Experiment gives CaMgSi2O6 (diopside (clinopyroxene), mean of 4 bonds, T site, for Si-O) a bond length of 1.635 Å.
Experiments find that Er (P63/mmc, hcp, for Er-Er) has a bond length of 3.46 Å.
Experiments find that TlI (yellow, B33, shortest of seven Tl-I distances, for Tl-I) has a bond length of 3.36 Å.
Experiments find that HfTe5 (Cmcm, Te(I) site, for Hf-Te) has a bond length of 2.954 Å.
Experiment gives NaI (crystal at melting point, for Na-I) a bond length of 3.35 Å.
Experiment gives Eu8Ga16Ge30 (β, clathrate, shortest guest-host distance, smaller cage, for Eu-Ga/Ge) a bond length of 3.41 Å.
Experiment gives Mg2SiO4 (Pnma, forsterite, Si-O2, for Si-O) a bond length of 1.64 Å.
Experiments find that CdSe (P63mc, wurtzite, single axial bond, for Cd-Se, along c) has a bond length of 2.644 Å.
Experiments find that DyFeO3 (Pnma, shortest of three Fe-O distances, for Fe-O) has a bond length of 1.998 Å.
Experiment gives B(OH)3 (P-1, sassolite, triclinic, B-O bond within the layers, for B-O) a bond length of 1.36 Å.
Experiment gives (NO)2Sc(NO3)5 (to bidentate nitrates, for Sc-O) a bond length of 2.283 Å.
Experiment gives Fe6Ge6Li (P6/mmm, hexagonal, for Ge-Ge) a bond length of 2.43 Å.
Experiments find that Er4C2I6 (Pnnm, shortest Er-Er distance, for Er-Er, 293 K) has a bond length of 3.305 Å.
Experiment gives XeO3 (P212121, longest of three distinct Xe-O bonds, for Xe-O) a bond length of 1.77 Å.
Experiment gives CuAl2 (tI12, for Cu-Cu) a bond length of 2.44 Å.
Experiments find that Ca2B6O11(H2O)5 (colemanite, phase I, hydroxyl O(5)-H(54), site D, for O-H, 296 K) has a bond length of 1.04 Å.
Experiments find that NaV2O5 (V2-O4 bond, for V-O) has a bond length of 2.02 Å.
Experiment gives Co (P63/mmc, polycrystal, hcp, foil, fitted with hcp model, for Co-Co) a bond length of 2.484 Å.
Experiments find that ZrBr4 (ZrCl4 type, shortest of the inequivalent bonds, for Zr-Br) has a bond length of 2.461 Å.
Experiment gives Na2Cu(CO3)2(H2O)3 (P21/c, coordinated oxygen, for C-O) a bond length of 1.3 Å.
Experiments find that VS4 (C2/c, VS4 type, monoclinic I2/c, shortest of eight V-S distances, for V-S) has a bond length of 2.387 Å.
Experiments find that K2NaMnF6 (equatorial, for Mn-F) has a bond length of 1.86 Å.
Experiment gives Ga0.26In0.74As0.58P0.42 (for In-As) a bond length of 2.59 Å.
Experiments find that VF5 (Pnma, VF5 type, terminal F, averaged, for V-F) has a bond length of 1.69 Å.